composition, source, activation energy of diffusion [kJ/mol]
"Zr (β, for C, 1143 to 1523 K)", experimental, 133
"Pb (for Pb, 453 to 598 K)", experimental, 108
"Ni0.53Sb0.47 (γ, for Sb, in the basal plane, 1150 to 1373 K)", experimental, 281
"CoFe (polycrystal, α, for Co, 1068 to 1218 K)", experimental, 251.2